Task: give the experimental result for Mg2SiO4 (Pnma, forsterite, isothermal, 298 K).
Answer: bulk modulus 129 GPa

Task: give the experimental result for PbS (300 K).
Answer: bulk modulus 62.2 GPa